{"formula": "Sr2RuO4 (I4/mmm, K2NiF4 type)", "source": "lab-measured", "superconducting temperature [K]": 1.5}